Reported measurements

Ni0.771Fe0.229 (78 wt% Ni, 298 K) by measurement -> saturation magnetisation 1.08 T
SmCo3.5Cu1.5 (approximate, 293 K) by measurement -> saturation magnetisation 0.6 T
BaCo2Fe16O27 (W-type, 298 K) by measurement -> saturation magnetisation 0.398 T
Fe (Im-3m, bcc) by measurement -> saturation magnetisation 2.14 T
Ni (polycrystal, fcc, 298 K) by measurement -> saturation magnetisation 0.617 T
Eu1Tm2Ga0.7Fe4.3O12 (Ia-3d, film, garnet) by measurement -> saturation magnetisation 0.0442 T
Fe (saturation flux density) by measurement -> saturation magnetisation 2.1 T
Pd0.983Fe0.017 (extrapolated to 0 K) by measurement -> saturation magnetisation 0.141 T
Ni0.5Fe0.5 (298 K) by measurement -> saturation magnetisation 1.6 T
CuFe2O4 (ceramic, bulk sputtering target, 298 K) by measurement -> saturation magnetisation 0.214 T
Co2MnSi (Fm-3m, film, L2_1, 298 K) by measurement -> saturation magnetisation 1.22 T
Ni0.799Fe0.170Mo0.031 (79 wt% Ni, 5 wt% Mo supermalloy) by measurement -> saturation magnetisation 0.79 T
Ba4(Zn1.6Co0.4)Fe36O60 (U-type hexaferrite) by measurement -> saturation magnetisation 0.341 T
Mg0.95Mn0.19Ni0.2Ti0.2Fe1.46O4 (ceramic, 298 K) by measurement -> saturation magnetisation 0.1431 T
Mn28Zn19Fe106O206 (ceramic, hot-pressed) by measurement -> saturation magnetisation 0.503 T
Sm0.85Tm2.15Fe5O12 (Ia-3d, film, garnet, epitaxial film, 1.35 um thick) by measurement -> saturation magnetisation 0.144 T
Fe3O4 (298 K) by measurement -> saturation magnetisation 0.522 T
Fe (saturation induction, total impurities below 0.005%) by measurement -> saturation magnetisation 2.15 T
MgFe2O4 (magnesioferrite) by measurement -> saturation magnetisation 0.138 T
MnBi (low-temperature phase, 293 K) by measurement -> saturation magnetisation 0.72 T
Y3Fe5O12 (Ia-3d, ceramic, garnet, commercial microwave garnet) by measurement -> saturation magnetisation 0.174 T
Gd0.19Co0.81 (amorphous, film, evaporated film, 298 K) by measurement -> saturation magnetisation 0.046 T
Sm(Fe0.7Co0.3)11Ti (I4/mmm, ThMn12 type) by measurement -> saturation magnetisation 1.52 T
Fe2O3 (R-3c, hematite, weak parasitic ferromagnetism of canted antiferromagnet, approximate, 298 K) by measurement -> saturation magnetisation 0.00276 T